Cu3AsSe4 (I-42m) is a semiconductor whose bandgap is 0.88 eV. The valence and conduction bands of Hg3Se2Cl2 are separated by 3.2 eV. It takes around 2.0 eV to lift an electron across the bandgap of Rb4GeP4Se12. The bandgap in BiSeI amounts to approximately 1.32 eV.